## Al2O3 (ceramic, 99.9% pure)
Measured results
longitudinal speed of sound: 10810 m/s

## Ca3TaGa3Si2O14 (langasite type, along c)
Measured results
longitudinal speed of sound: 7140 m/s

## NH4H2PO4 (X cut, along a, 293 K)
Measured results
longitudinal speed of sound: 6250 m/s

## Mg (polycrystal)
Measured results
longitudinal speed of sound: 5820 m/s

## ZnO (hexagonal, class 6mm, piezoelectrically stiffened, along c)
Measured results
longitudinal speed of sound: 6400 m/s

## Cu (isotropic, derived from tabulated elastic moduli)
Measured results
longitudinal speed of sound: 4558 m/s

## V (polycrystal)
Measured results
longitudinal speed of sound: 6025 m/s

## Zn4Si2O7(OH)2(H2O) (hemimorphite, near a-b plane; along = direction cosines, along [-0.998,-0.042,0.040], 298 K)
Measured results
longitudinal speed of sound: 5055 m/s

## Cu (typical value)
Measured results
longitudinal speed of sound: 4700 m/s

## Pb (polycrystal, fcc)
Measured results
longitudinal speed of sound: 2219 m/s

## LiNbO3 (R3c, along c)
Measured results
longitudinal speed of sound: 7320 m/s

## KAl2(AlSi3O10)(OH)2 (muscovite, isotropic average, natural mineral)
Measured results
longitudinal speed of sound: 5810 m/s

## BaSnO3 (ceramic, cubic)
Measured results
longitudinal speed of sound: 6373 m/s

## C (Fd-3m, diamond, average value)
Measured results
longitudinal speed of sound: 18000 m/s

## Zn4Si2O7(OH)2(H2O) (hemimorphite, near a-b plane; along = direction cosines, along [-0.541,0.841,-0.013], 298 K)
Measured results
longitudinal speed of sound: 6142 m/s

## UO2
Measured results
longitudinal speed of sound: 5552.7 m/s

## InAs0.91Sb0.09 (from longitudinal threshold on (100) surface, along [001])
Measured results
longitudinal speed of sound: 3483 m/s

## Al (along [100])
Measured results
longitudinal speed of sound: 6300 m/s

## Si
Measured results
longitudinal speed of sound: 8600 m/s

## Zn4Si2O7(OH)2(H2O) (hemimorphite, near b-c plane; along = direction cosines, along [-0.003,-0.268,0.964], 298 K)
Measured results
longitudinal speed of sound: 5732 m/s

## (PbS)1.18(TiS2)2 (polycrystal, textured polycrystal, in the basal plane)
Measured results
longitudinal speed of sound: 3834 m/s

## Bi12GeO20 (point group 23)
Measured results
longitudinal speed of sound: 3340 m/s

## Al2O3 (sapphire, along c)
Measured results
longitudinal speed of sound: 11180 m/s

## Ba0.4Na0.2NbO3 (orthorhombic mm2, thickness extensional, piezoelectrically stiffened, along c)
Measured results
longitudinal speed of sound: 6150 m/s

## Nd (hexagonal)
Measured results
longitudinal speed of sound: 2700 m/s

## Cu
Measured results
longitudinal speed of sound: 4660 m/s

## GaPO4 (X-cut, thickness extension mode, along a)
Measured results
longitudinal speed of sound: 4356 m/s

## Bi12GeO20
Measured results
longitudinal speed of sound: 3340 m/s

## BeO (porosity 0.006)
Measured results
longitudinal speed of sound: 11910 m/s

## Mg1.8Fe0.2SiO4 (Fd-3m, ringwoodite, hydrous sample, water content not in formula, along [100])
Measured results
longitudinal speed of sound: 9036 m/s

## CdSe (P63mc, wurtzite, piezoelectrically stiffened, thickness-extensional mode, along c)
Measured results
longitudinal speed of sound: 3860 m/s

## Ru
Measured results
longitudinal speed of sound: 6530 m/s